Table 2. Forbidden gap of some solids
Material	$E_g$ (eV)
GaP0.2As0.8	1.65
AgCd2GaSe4	1.7